CuCrO2 (R-3m, powder, delafossite, 3rd-order Birch-Murnaghan fit, 298 K) by measurement -> pressure derivative of the bulk modulus 5.3
N2 (hexagonal ε, high-pressure phase, extrapolated to zero pressure) by measurement -> pressure derivative of the bulk modulus 3.8
Mg3Si4O10(OH)2 (talc, Birch-Murnaghan fit) by measurement -> pressure derivative of the bulk modulus 12
Ca3Cr2Si3O12 (powder, uvarovite, isothermal) by measurement -> pressure derivative of the bulk modulus 4.7
Al (adiabatic modulus, isothermal pressure derivative, 148 K) by measurement -> pressure derivative of the bulk modulus 4.8
Y by measurement -> pressure derivative of the bulk modulus 2.2
AgCl0.566Br0.434 (Fm-3m, rock salt, adiabatic modulus, 298 K) by measurement -> pressure derivative of the bulk modulus 6.7
LaF3 (tysonite) by measurement -> pressure derivative of the bulk modulus 4.5
Fe3Al (isothermal, 298 K) by measurement -> pressure derivative of the bulk modulus 4.6
Si (298 K) by measurement -> pressure derivative of the bulk modulus 4.2
(Mg0.91Fe0.09)2SiO4 (Fd-3m, ringwoodite, isothermal, high-temperature Birch-Murnaghan fit, bulk modulus fixed at 187 GPa) by measurement -> pressure derivative of the bulk modulus 4.4
Fe (Im-3m, bcc) by measurement -> pressure derivative of the bulk modulus 5.9